Experiments find that Pb has a thermal conductivity of 35.09 W/(m K).
Experiment gives C (graphite, pyrolytic, in the basal plane, 300 K) a thermal conductivity of 2000 W/(m K).
Experiments find that W (from heat flux at 100 K/cm gradient) has a thermal conductivity of 178 W/(m K).
Experiment gives CaO (ceramic, 373 K) a thermal conductivity of 14.2 W/(m K).
Experiment gives Hg (solid, in the basal plane, 200 K) a thermal conductivity of 26 W/(m K).